Laboratory data

composition & method & refractive index \\
\hline
Ba3NaSi2B6O13(OH)7 (at 589 nm, garrelsite, least principal value) & experiment & 1.6 \\
KI (film, visible) & experiment & 1.7 \\
Ba0.65Sr0.35TiO3 (film, at 550 nm, laser-deposited on MgO (001) at 730 C, reduced packing density) & experiment & 2.3 \\
BeAl(SiO4)(OH) (at 589 nm, euclase, single value for anisotropic crystal) & experiment & 1.7 \\
HfO2 (film, approximate, at midpoint of transparency range) & experiment & 2 \\
As8Se92 (amorphous) & experiment & 2.5 \\
Be (at 632.8 nm) & experiment & 3.5 \\
SiO2 (amorphous, at 404.7 nm, vitreous silica, type III silica, 299 K) & experiment & 1.5 \\
ZnSiF6(H2O)6 (at 656.3 nm, hexagonal, along c) & experiment & 1.4 \\
Al2(SO4)3(H2O)12 (at 589 nm, middle principal value) & experiment & 1.5 \\
NaCl (at 3000 nm, halite) & experiment & 1.5 \\
BeSO4(H2O)4 (at 589 nm, along c) & experiment & 1.4 \\
CaTiO3 (at 589 nm, perovskite, mean of principal indices) & experiment & 2.4 \\
Al2O3 (ceramic, at 1.763e+06 nm, at 170 GHz, Al23 HF grade) & experiment & 3.1 \\
FeCO3 (R-3c, at 589 nm, siderite, along c, 298 K) & experiment & 1.6 \\
CuInS2 (I-42d, at 2000 nm, roquesite, in the basal plane) & experiment & 2.6 \\